{"formula": "Be3Al2Si6O18 (beryl, emerald, green light, in the basal plane)", "source": "measured", "refractive index": 1.584}
{"formula": "PbF2 (at 589 nm, cation coordination 9, mean if anisotropic)", "source": "measured", "refractive index": 1.847}
{"formula": "CdS (at 10600 nm, hexagonal (6mm), along c)", "source": "measured", "refractive index": 2.239}
{"formula": "SiO2 (at 190 nm, quartz, along c)", "source": "measured", "refractive index": 1.69}
{"formula": "CaMgSiO4 (at 589 nm, monticellite, least principal value)", "source": "measured", "refractive index": 1.663}
{"formula": "GaP (F-43m, at 550 nm, zincblende, approximate, near band-gap wavelength)", "source": "measured", "refractive index": 3.4}
{"formula": "CaB2Si2O8 (at 583 nm, danburite, middle principal value)", "source": "measured", "refractive index": 1.633}
{"formula": "CuFe6(PO4)4(OH)8(H2O)4 (at 589 nm, chalcosiderite, middle principal value)", "source": "measured", "refractive index": 1.84}
{"formula": "K4Ce(SO4)4(H2O)2 (at 589 nm, middle principal value)", "source": "measured", "refractive index": 1.557}
{"formula": "Sn (at 668 nm, bulk metal)", "source": "measured", "refractive index": 1.418}
{"formula": "NH4CoPO4(H2O)6 (at 589 nm, least principal value)", "source": "measured", "refractive index": 1.525}
{"formula": "CaMgSi2O6 (C2/c, at 589 nm, diopside, natural crystal, middle principal value)", "source": "measured", "refractive index": 1.6813}